Values from experiment

Q: What linear thermal expansion coefficient has been measured for C (diamond, 273 to 373 K)?
A: 1.1 10⁻⁶/K.

Q: What linear thermal expansion coefficient has been measured for BeO (ceramic, 99.5% BeO substrate)?
A: 7.5 10⁻⁶/K.

Task: give the experimental result for NaCl (73 K).
Answer: linear thermal expansion coefficient 18.2 10⁻⁶/K

Task: give the experimental result for Si (1300 K).
Answer: linear thermal expansion coefficient 4.44 10⁻⁶/K

Q: What linear thermal expansion coefficient has been measured for ZrScW2PO12 (orthorhombic, along b, 303 to 873 K)?
A: 1.36 10⁻⁶/K.

Task: give the experimental result for PuO2 (298 K).
Answer: linear thermal expansion coefficient 7.8 10⁻⁶/K

Task: give the experimental result for Ir (1800 K).
Answer: linear thermal expansion coefficient 10.1 10⁻⁶/K

Q: What linear thermal expansion coefficient has been measured for LiBr (200 to 300 K)?
A: 46.6 10⁻⁶/K.

Task: give the experimental result for U (α, mean over α stability range, along b).
Answer: linear thermal expansion coefficient -8.73 10⁻⁶/K

Task: give the experimental result for Re (P63/mmc, hcp, 298 to 1773 K).
Answer: linear thermal expansion coefficient 7.05 10⁻⁶/K

Q: What linear thermal expansion coefficient has been measured for ThO2 (773 K)?
A: 9.6 10⁻⁶/K.

Task: give the experimental result for Zn (293 K).
Answer: linear thermal expansion coefficient 27.4 10⁻⁶/K

Q: What linear thermal expansion coefficient has been measured for Fe (Fm-3m, γ, 1400 K)?
A: 23.3 10⁻⁶/K.

Task: give the experimental result for CaSiO3 (wollastonite (β, triclinic)).
Answer: linear thermal expansion coefficient 6.5 10⁻⁶/K

Q: What linear thermal expansion coefficient has been measured for Fe (273 to 373 K)?
A: 11.56 10⁻⁶/K.

Task: give the experimental result for Ag (823.85 K).
Answer: linear thermal expansion coefficient 24.8 10⁻⁶/K